Be (film, vapor-quenched onto substrate below 10 K) was studied experimentally, and its superconducting temperature equals 8 K.
Nb0.9967N0.0033 (N in solid solution, quenched from 1200 C) was studied experimentally, and its superconducting temperature equals 9.12 K.
SmBa2Cu3O7 (Pmmm, ceramic, orthorhombic YBa2Cu3O7 type, zero resistance) was studied experimentally, and its superconducting temperature equals 90 K.
La1.94Sr0.06CuO4 (underdoped, before oxygen treatment, broad transition (±6.5 K)) was studied experimentally, and its superconducting temperature equals 15.8 K.
As measured, Bi2Sr2CaCu2O8 (powder, onset) is found to have a superconducting temperature of 85 K.
As measured, Nb0.495N0.505 (Fm-3m, film, B1 (NaCl type)) is found to have a superconducting temperature of 16 K.
As measured, Ba0.89Ir4P12 (Im-3, filled skutterudite, synthesised under high pressure) is found to have a superconducting temperature of 5.6 K.
LaPt4Ge12 (Im-3, filled skutterudite) was studied experimentally, and its superconducting temperature equals 8.27 K.
As measured, PbMo6S8 (Chevrel phase) is found to have a superconducting temperature of 13.3 K.
As measured, FeSe (β (PbO type), approximate value) is found to have a superconducting temperature of 8 K.
V3In was studied experimentally, and its superconducting temperature equals 13.9 K.
As measured, Tl2Ba2Ca3Cu4O12 (Tl-2234) is found to have a superconducting temperature of 115 K.
SrBi3 was studied experimentally, and its superconducting temperature equals 5.62 K.
CRu (P-6m2, hP2 (CW type)) was studied experimentally, and its superconducting temperature equals 2 K.
Bi1.6Pb0.6Sr1.8CaCu2O8 (Bi2212, carrier overdoped, oxygen annealed; nominal composition) was studied experimentally, and its superconducting temperature equals 65 K.
As measured, Ca3Ir4Sn13 (Pr3Rh4Sn13 type, cP40) is found to have a superconducting temperature of 7.1 K.
As measured, (Mo0.8Ru0.2)80P20 (amorphous, metallic glass) is found to have a superconducting temperature of 7.31 K.
As measured, Ti0.875Ir0.125 (bcc, homogenized at 1400 C) is found to have a superconducting temperature of 3 K.
As measured, Bi2Sr2Ca5Cu6O16 (film, Bi-2256, zero resistance) is found to have a superconducting temperature of 10.4 K.
As measured, Rh0.86Si1.04Th (I41md, LaPtSi type) is found to have a superconducting temperature of 6.45 K.
As measured, LaFeAsO0.89F0.11 (powder, approximate value) is found to have a superconducting temperature of 26 K.
ZrMo2 (Fd-3m, C15) was studied experimentally, and its superconducting temperature equals 0.13 K.
As measured, B4ErRh4 (B4CeCo4 type (tP18)) is found to have a superconducting temperature of 8.7 K.
Tl2Ba2CaCu2O8 (Tl-2212, sample with 1.82 Tl atoms per formula unit) was studied experimentally, and its superconducting temperature equals 89 K.
FeSe (monolayer, monolayer on SrTiO3/KTaO3, gap-closing temperature) was studied experimentally, and its superconducting temperature equals 70 K.
Pb0.92Mo6S7 (Mo3Se4 type) was studied experimentally, and its superconducting temperature equals 15.2 K.
As measured, Nb3Rh2 (P42/mnm, CrFe type (tP30)) is found to have a superconducting temperature of 4.04 K.
EuBa2Cu3O7 (midpoint (0.5Rn), zero field) was studied experimentally, and its superconducting temperature equals 94.8 K.
TmNi2B2C (I4/mmm, LuNi2B2C type) was studied experimentally, and its superconducting temperature equals 11 K.
As measured, ZrB12 (Fm-3m, UB12 type) is found to have a superconducting temperature of 6 K.
As measured, Sc2Fe3Si5 (P4/mnc) is found to have a superconducting temperature of 4.6 K.
As measured, La1.83Sr0.17CuO4 (I4/mmm, ceramic, K2NiF4 type, tetragonal, resistive midpoint) is found to have a superconducting temperature of 38 K.